compound, source, linear thermal expansion coefficient [10⁻⁶/K]
Ag (273 K), experimental, 18
"NaF (Fm-3m, rock-salt, 7.374 K)", experimental, 0.0053
Al5Fe2 (600 K), experimental, 16
Mn, experimental, 23
"Al2TiO5 (ceramic, microcracked, sintered 2 h at 1500 C, 298 to 873 K)", experimental, 1
Al (typical value), experimental, 24
"MgCr2O4 (picrochromite, 373 to 473 K)", experimental, 5.8
"SiC (α, 700 K)", experimental, 4.7
Pt0.9Ir0.1 (293 K), experimental, 8.7
"TaB2 (along a, 1000 to 2300 K)", experimental, 7.8
"PbWO4 (I41/a, PbWO4-I, scheelite type, along c, 100 to 200 K)", experimental, 22
"Si3N4 (ceramic, hot-pressed, 293 to 1270 K)", experimental, 3.3